| formula | optical gap [eV], lab-measured |
|---|---|
| ZrS3 (monoclinic, optical absorption) | 2.17 |
| BaSnO3 (Pm-3m, powder, cubic perovskite, approximate value, crystallite size about 50 nm, BaCO3 traces, UV-visible absorption/reflectance) | 3.1 |
| TiO2 (P42/mnm, film, rutile, direct Tauc plot, 0.7 um chemical bath film, 30 h deposition, Tauc plot) | 3.21 |
| GaAs | 1.42 |
| Si (amorphous, film, a-Si:H, hydrogenated, diborane doped, inductive glow discharge, optical absorption, 298 K) | 1.56 |
| NiO (film, cubic, undoped, direct allowed, annealed at 873 K, Tauc plot) | 3.47 |
| ZnTe (film, sputtered, substrate at 350 °C) | 2.42 |
| C (carbolite, approximate, preliminary, optical absorption) | 2.0 |
| AlN (film, direct, laser-deposited in vacuum at 800 C, ellipsometry) | 6.2 |
| Cu2ZnGeS4 (unpolarized, absorption, 300 K) | 2.1 |
| Mg0.37Zn0.63O (P63mc, film, wurtzite, UV-visible transmission) | 4.2 |
| CdS (film, pulsed laser deposited at 200 °C, optical transmission) | 2.41 |
| WS2 (monolayer, direct, exfoliated monolayer, photoluminescence gap, photoluminescence) | 1.99 |
| ZnO (film, direct, codoped with 2% Co and 1% In, Tauc plot) | 3.12 |
| ZnO (film, direct, F-doped, sample ZnO:F(0.7), Burstein-Moss shifted, transmittance) | 3.35 |
| ZnS (film, SILAR-grown) | 3.3 |